AGGS has a band gap of 2.8 eV.

The band gap of V₁₁Ge₈ is 0 eV, as it is metallic.